Values from experiment

formula	band gap (measured) [eV]
CuInTe2 (direct, electroreflectance, 77 K)	1.12
NaCl (Fm-3m, NaCl structure)	8.61
V5O9 (insulating phase, below metal-insulator transition)	0.2
CaTiO3 (perovskite)	3.56
GaSe (P-6m2, ε, indirect, optical absorption)	1.97
HgS (cinnabar, diffuse reflectance spectroscopy)	2.1
Si (photoconduction onset)	1.1
InP (F-43m, zincblende, 300 K)	1.34
In0.7Ga0.3As0.64P0.36 (direct, 300 K)	0.89
Ga2Te3 (ZnS type, 298 K)	1.16
Cu2S	1.16
Na2Ga2SnS6 (α, orthorhombic)	2.74
CdS (hexagonal, direct, 300 K)	2.48
NaI (from Wannier series limit, n=1 and 2 lines, optical exciton series)	5.96
Be0.07Mg0.21Zn0.72O (P63mc, film, wurtzite)	4.0
Al0.48In0.52As (direct, lattice matched to InP, 298 K)	1.46
CoSb3 (Im-3, skutterudite)	0.03
WSe2 (indirect)	1.2
CdTe (77.3 K)	1.59
HgSb4S8 (p-type, 295 K)	1.6
S (orthorhombic, 0 K)	3.6
SiC (2H)	3.2
ErMnO3 (hexagonal, approximate value)	1.6
AlSb (indirect, 300 K)	1.62